By experiment, one obtains for Ir (298 K) a linear thermal expansion coefficient of 5.94 10⁻⁶/K.
Measurements on BP (300 K) yield a linear thermal expansion coefficient of 3 10⁻⁶/K.